composition, source, unit cell
"KH2PO4 (I-42d, H2_2 (KH2PO4 type), phase stable above -151 C)", measured, "a = 7.43 Å, c = 6.94 Å"
LuRh1.2Sn4.0 (tetragonal phase II), measured, a = 13.693 Å
Ba2NF (rocksalt-based), measured, a = 5.69 Å
"(GaAs)0.75(Si2)0.25 (film, metastable epitaxial alloy on GaAs (100))", measured, a = 5.601 Å
Pt3O4 (Pm-3n), measured, a = 5.58 Å
Sm6CoGe2S14 (hexagonal), measured, a = 9.974 Å
"AmMo6Se8 (R-3, rhombohedral, hexagonal axes)", measured, "a = 9.45 Å, c = 11.91 Å"
"Fe2VAl (Fm-3m, L2_1)", measured, a = 5.761 Å
"ThNCl (P4/nmm, PbFCl type)", measured, "a = 4.097 Å, c = 6.895 Å"
KCa2Nb3O10 (Dion-Jacobson), measured, "a = 3.88 Å, b = 29.508 Å, c = 7.714 Å"
"OsSi2 (monoclinic, OsGe2 type)", measured, "a = 8.77 Å, b = 3 Å, c = 7.38 Å"
"Fe0.40Mn0.55Al0.05 (Fm-3m, powder, fcc, disordered alloy, nearly constant across series)", measured, a = 3.63 Å